Reported measurements

C (diamond) | measured | Young's modulus 1100 GPa
Ti (polycrystal, annealed) | measured | Young's modulus 127 GPa
Si (along [100], 300 K) | measured | Young's modulus 130.2 GPa
SiO2 (amorphous, glass) | measured | Young's modulus 72 GPa
Pu (P21/m, polycrystal, alpha, cast, 99.50% purity, 298 K) | measured | Young's modulus 95.1 GPa
W (wire, tensile, along wire axis) | measured | Young's modulus 407 GPa
SiC | measured | Young's modulus 480 GPa
ZrC (carbon-deficient, C/Zr 0.89-0.94, 298 K) | measured | Young's modulus 407 GPa
Cu3Al2 (δ) | measured | Young's modulus 174.4 GPa
Fe0.83Ga0.17 (along [110]) | measured | Young's modulus 160 GPa
Fe0.759Ga0.241 (along [100]) | measured | Young's modulus 27 GPa
Zr0.97Y0.06O2.03 (ceramic, tetragonal, static modulus, Y-TZP with 3 mol% Y2O3, first material, 298 K) | measured | Young's modulus 204 GPa
Pt (293 K) | measured | Young's modulus 173.2 GPa
Si3N4 (ceramic, sintered, typical value) | measured | Young's modulus 300 GPa
Ti (P63/mmc, polycrystal, α, commercially pure) | measured | Young's modulus 106.3 GPa
Re (hcp) | measured | Young's modulus 460.6 GPa
Al2O3 (R-3c, α (corundum), along c, 298 K) | measured | Young's modulus 435 GPa
Sn (polycrystal, rod, 291 K) | measured | Young's modulus 54.33 GPa
In (tetragonal) | measured | Young's modulus 10.7 GPa
Ta (fibre or wire, along its axis) | measured | Young's modulus 193 GPa
ZrO2 (ceramic, typical value) | measured | Young's modulus 207 GPa
Ge (298 K) | measured | Young's modulus 131.7 GPa
C (film, diamond, polycrystalline MPACVD film on Si, few valid indents, indenter blunting, nanoindentation) | measured | Young's modulus 1240 GPa
Al23O27N5 (Fd-3m, ceramic, spinel (γ-AlON), nearly pore free) | measured | Young's modulus 330 GPa